Reported measurements

composition & method & refractive index \\
\hline
PbCrO4 (P21/c, at 671 nm, crocoite, Li light, least principal value) & experiment & 2.3 \\
Ru (at 488 nm, in the basal plane) & experiment & 3.2 \\
LiGaO2 (at 620 nm, orthorhombic, along c) & experiment & 1.8 \\
BeAl2O4 (at 800 nm, alexandrite, Cr3+-doped laser crystal, along c) & experiment & 1.7 \\
SiO2 (amorphous, film, at 632.8 nm, thermally grown at 1000 C) & experiment & 1.5 \\
SiO2 (amorphous, at 830 nm) & experiment & 1.5 \\
NaAlCO3(OH)2 (at 589 nm, middle principal value) & experiment & 1.5 \\
CaSO4 (at 589 nm, intermediate modification between soluble and natural anhydrite, greatest principal value) & experiment & 1.6 \\